Experimental results

## MgSiO3 (perovskite, to post-perovskite, 2400 K)
Measured results
transition pressure: 119 GPa

## InSb (F-43m, zincblende, to orthorhombic Immm phase P3, approximate, P3 recrystallizes to P4 with time, 298 K)
Measured results
transition pressure: 2.1 GPa

## Pb (Fm-3m, fcc, to hcp, on compression, 298 K)
Measured results
transition pressure: 13.7 GPa

## PbVO3 (P4mm, tetragonal, to cubic perovskite, onset on compression, 298 K)
Measured results
transition pressure: 2 GPa

## Ho (hR3 (Sm type), to hP4 (La type), 298 K)
Measured results
transition pressure: 19.5 GPa

## ZnS (F-43m, zincblende, to rocksalt structure, 298 K)
Measured results
transition pressure: 15 GPa

## Gd (R-3m, hR9-Sm type, to hP4-La type, 298 K)
Measured results
transition pressure: 6.5 GPa

## KCN (II, to III, 423 K)
Measured results
transition pressure: 2.13 GPa

## CaCO3 (calcite, to aragonite, 973 K)
Measured results
transition pressure: 2 GPa

## GaP (approximate, NaCl pressure scale)
Measured results
transition pressure: 22 GPa

## Mg0.6Fe0.4SiO3 (perovskite, to post-perovskite, NaCl pressure standard, laser-heated sample, 298 K)
Measured results
transition pressure: 100 GPa

## CuI (423 K)
Measured results
transition pressure: 1.1964 GPa

## Fe0.92O (Fm-3m, powder, NaCl-type cubic (B1), to rhombohedral, hydrostatic (neon medium), 400 K)
Measured results
transition pressure: 23 GPa

## N2O4 (β, to ionic NO+NO3- (nitrosonium nitrate), reaction on compression)
Measured results
transition pressure: 2 GPa

## SrSe (Fm-3m, NaCl type, to CsCl type (coordination 6 to 8))
Measured results
transition pressure: 14 GPa

## S (rhombic (orthorhombic), to triclinic, approximate)
Measured results
transition pressure: 5 GPa

## CdTe (NaCl type, to Cmcm structure, continuous transition)
Measured results
transition pressure: 10 GPa

## GaP (F-43m, zincblende)
Measured results
transition pressure: 21.5 GPa

## Tb4O7 (cubic fluorite, to probably cotunnite structure, 298 K)
Measured results
transition pressure: 27 GPa

## KCl (Fm-3m, NaCl type, to CsCl type, under shock compression, along [110])
Measured results
transition pressure: 2.2 GPa

## CdGa2Se4 (I-4, powder, thiogallate type (defect chalcopyrite), to rock-salt structure, 298 K)
Measured results
transition pressure: 21 GPa

## ZnTe (F-43m, zincblende, to cinnabar-like structure, approximate)
Measured results
transition pressure: 9 GPa

## ScAlO3 (ilmenite, to perovskite, 1300 K)
Measured results
transition pressure: 12 GPa

## I (bco, I-II, to bct I-III)
Measured results
transition pressure: 43 GPa